Measured properties

According to lab measurements, Cr (film, thin-film busline, above bulk value) has a resistivity of 20 μΩ cm. In the laboratory, Al68Cu17Ru15 (icosahedral quasicrystal, electrical conductivity, 300 K) shows a resistivity of 2800 μΩ cm. In the laboratory, Cu0.796Pd0.204 (70 wt% Cu, 100 K) shows a resistivity of 16 μΩ cm. According to lab measurements, Fe (99.95 wt% Fe ingot) has a resistivity of 10 μΩ cm.